Experimental results

Pu2C3 (I-43d, D5c) by measurement -> unit cell a = 8.13 Å
Li3GaN2 (Ia-3) by measurement -> unit cell a = 9.61 Å
GdNi4B (P6/mmm, 298 K) by measurement -> unit cell c = 6.96 Å
MnSi1.7361 (Nowotny chimney-ladder, incommensurate, Si subsystem of incommensurate composite, 298 K) by measurement -> unit cell c = 2.52 Å
U0.5Th0.5O2.32 (Fm-3m, fluorite, limiting solid solution, interstitial anions) by measurement -> unit cell a = 5.51 Å
Al(UO2)2(PO4)2(OH)(H2O)8 (threadgoldite) by measurement -> unit cell a = 20.17 Å, b = 9.85 Å, c = 19.72 Å
NiMnSb (bulk) by measurement -> unit cell a = 5.9 Å
Er(Fe0.89Mo0.11)12 (I4/mmm, ThMn12 type) by measurement -> unit cell a = 8.5 Å, c = 4.77 Å
KSeH (Fm-3m, NaCl type, high-temperature phase) by measurement -> unit cell a = 6.87 Å
Nd3B2N4 (orthorhombic) by measurement -> unit cell a = 3.52 Å
Gd1.5Pr1.5Ga0.6Fe4.4O12 (Ia-3d, garnet) by measurement -> unit cell a = 12.54 Å
Ru(NH3)5N2(PF6)2 (cubic) by measurement -> unit cell a = 11.79 Å
LaZn13 (Fm-3c, NaZn13 type, Zn-rich phase boundary) by measurement -> unit cell a = 12.1 Å
Sr27Mo5N28 (cubic) by measurement -> unit cell a = 5.25 Å
Li2CsC60 (polycrystal) by measurement -> unit cell a = 14.12 Å
Ta2O5 (β, orthorhombic, small subcell) by measurement -> unit cell c = 3.88 Å